The band gap is 5.3 eV for indium orthoborate and 3.47 eV for B₁₂As₂.